Reported measurements

composition	density (experimental) [g/cm³]
VO (Fm-3m, rock-salt, highly defective lattice with vacancies, 298 K)	5.55
Al2O3 (corundum, synthetic)	4
FeSi (P213)	6.18
Li2CO3 (given as specific gravity)	2.111
Bi0.95Ho0.05FeO3 (ceramic, rhombohedral perovskite, X-ray density, nominal composition)	8.36
SnO (tP4)	6.45
AgYb (Pm-3m, high-temperature form, CsCl type, X-ray density)	9.36
WC (theoretical density)	15.7
Al6Si2O13 (orthorhombic, 293 K)	3.156
Mo (fibre, from specific gravity)	10.2
NH4NO2 (solid, from specific gravity, 293 K)	1.7
Ba6Er2Al4O15 (monoclinic, X-ray density)	5.811
PbFCl (matlockite)	7.129
PuAs (Fm-3m, NaCl type, X-ray density)	10.39
TlErSe2 (monoclinic)	7.56
AgMg (beta', 300 K)	6.033
RhBi2 (powder, α, annealed at 250 C, 293 K)	12.06
Cs2S2O6 (hexagonal, X-ray density, 293 K)	3.503
Fe4(SO4)6(H2O)15 (kornelite)	2.3
PbFe12O19 (P63/mmc, M-type hexagonal)	5.708
YbB6	5.45
BeB12 (δ, theoretical density)	2.42
FeNb3S6 (P6322, edgarite)	4.98
PuGe2 (I41/amd, ThSi2 type)	10.98
Mn3(PO4)2(OH)2(H2O)4 (bermanite)	2.84
Sr6Al2Sb6 (orthorhombic, calculated from the unit cell)	4.58
CaTiO3 (perovskite, natural mineral, specific gravity)	4.01
SnO2	7.01
Na2Al2Si3O10(H2O)2 (Fdd2, natrolite, specific gravity)	2.24
Pb6As2O7Cl4 (heliophyllite, calculated from X-ray cell)	7.33
Sr(Co0.33Ta0.67)O3 (perovskite-type)	7.226
ZnSO4(H2O)7 (293 K)	2